Values from experiment

Experiment gives KMg3AlSi3O10F2 (phlogopite) a melting point of 1400 °C.
Experiment gives NaCl a melting point of 803 °C.
Experiments find that TiBr4 (SnBr4 type) has a melting point of 39 °C.
Experiments find that Pd0.472Cu0.528 has a melting point of 1220 °C.
Experiment gives Bi7Te3 (hedleyite, incongruent) a melting point of 312 °C.
Experiment gives RbPb3.5Bi11.4Se20 a melting point of 667 °C.
Experiments find that VN (fcc) has a melting point of 2030 °C.
Experiments find that Ir (Fm-3m, fcc) has a melting point of 2460 °C.
Experiments find that LiAgSO4 has a melting point of 575 °C.
Experiment gives Mn2SiO4 a melting point of 1340 °C.
Experiments find that RbOH(NaOH)2 has a melting point of 278 °C.
Experiment gives MgCr2O4 (Fd-3m, spinel, approximate) a melting point of 2390 °C.
Experiments find that CoAl has a melting point of 1650 °C.
Experiments find that Zr5Si4 (β, congruent) has a melting point of 2250 °C.
Experiments find that RbBr (Fm-3m, NaCl type) has a melting point of 683 °C.
Experiments find that AsI3 has a melting point of 140 °C.
Experiments find that Nb0.4956Re0.0088C0.4956 (δ) has a melting point of 3200 °C.
Experiments find that Ca3Li0.275Nb1.775Ga2.95O12 (Ia-3d, garnet, congruent, approximate) has a melting point of 1450 °C.
Experiments find that Cu0.53Ni0.47 (thermocouple alloy, 45 wt% Ni) has a melting point of 1270 °C.
Experiment gives Zn3P2 a melting point of 1200 °C.
Experiment gives P (P4 (white)) a melting point of 44 °C.
Experiments find that NiBr2 (hexagonal) has a melting point of 963 °C.
Experiments find that BaSnO3 has a melting point of 1860 °C.
Experiment gives Mg2Ca (P63/mmc, C14) a melting point of 714 °C.
Experiment gives Na2SiO3(H2O)8 a melting point of 48 °C.
Experiments find that Ir (rounded to nearest 10 C) has a melting point of 2450 °C.
Experiments find that LuCl3 (C2/m) has a melting point of 925 °C.
Experiment gives Y2O3 (Sc2O3 type) a melting point of 2420 °C.
Experiments find that MgCr2O4 (Fd-3m, spinel) has a melting point of 2390 °C.
Experiments find that InCl2 (approximate) has a melting point of 235 °C.
Experiments find that ClO2SbF6 has a melting point of 235 °C.
Experiment gives La2O2S (hexagonal, in inert atmosphere) a melting point of 2070 °C.